Laboratory data

## K2MnCl4(H2O)2 (I4/mmm, tetragonal)
Experimental results
density: 2.284 g/cm³